Reported measurements

Experiment gives Fe3C a Vickers hardness of 8 GPa.
Experiments find that Pd (polycrystal, nanocrystalline, maximum at 10.0 nm grain size, 300 K) has a Vickers hardness of 3.45 GPa.
Experiments find that Si3N4 (ceramic, 99% dense, nanocrystalline, grain size 40-60 nm) has a Vickers hardness of 22 GPa.
Experiments find that V2AlC (polycrystal, 211 MAX phase, 100 N load, 75 um grains) has a Vickers hardness of 2.5 GPa.
Experiment gives NbN (Fm-3m, δ, NaCl type) a Vickers hardness of 14 GPa.
Experiment gives Nb4AlC3 (ceramic, spark plasma sintered, under 6 wt% Nb2AlC and Al3Nb impurities) a Vickers hardness of 3.7 GPa.
Experiment gives Ti3SiC2 (P63/mmc) a Vickers hardness of 4 GPa.
Experiments find that YBa2Cu3O7 ((100) face, twinned, {100}/{010} face) has a Vickers hardness of 9.8 GPa.